Values from experiment

composition, source, volume thermal expansion coefficient [10⁻⁶/K]
"Mg2SiO4 (olivine (forsterite), 673 K)", experimental, 38
"Ca0.8Mg1.2Si2O6 (C2/c, clinopyroxene, 143 to 973 K)", experimental, 30.2
"H2O (ice Ih, 213.15 K)", experimental, 126
Fe2SiO4 (298 K), experimental, 26.1
"Au (fcc, solid near melting point)", experimental, 58
NaAl2AlSi3O10(OH)2 (paragonite), experimental, 31.823
"NaAlSi3O8 (albite, 673 K)", experimental, 27
"Fe2SiO4 (γ, 298 K)", experimental, 21.3
"Ga (orthorhombic, 273 to 303 K)", experimental, 58
Cd (160 K), experimental, 88.2
"MgAl2O4 (Fd-3m, spinel, natural spinel, 298 K)", experimental, 21.05
"CaMgSi2O6 (diopside, 673 K)", experimental, 28
LiOH (293 to 393 K), experimental, 80
"NaI (mean over range, 194 to 273 K)", experimental, 135
"NaCl (Fm-3m, rock salt, 323 to 333 K)", experimental, 121.2
"FeF2 (P42/mnm, rutile, 683 K)", experimental, 46.4